Experimental results

| formula | heat capacity [J/(mol K)], measured |
|---|---|
| BaSiO3 (298 K) | 90 |
| ThO2 (ceramic, 298 K) | 66 |
| SiO2 (coesite, 298 K) | 45 |
| XeF6 (solid, 298.15 K) | 172 |
| BaO (298 K) | 45 |
| Gd2O3 | 100 |
| CaSO4(H2O)2 (gypsum, compressed) | 187 |
| W (mean over the range, 273 to 373 K) | 25 |
| Bi (mean over 0-100 C, 273 to 373 K) | 26 |
| Pb (face-centered cubic) | 27 |
| Pt (293 K) | 26 |
| SnO (98% pure precipitated sample, 292.5 K) | 44 |